The conduction band of Ag₂GeTe₃ lies 0.25 eV above its valence band. KAgTeS₃ has a band gap of approximately 2.4 eV.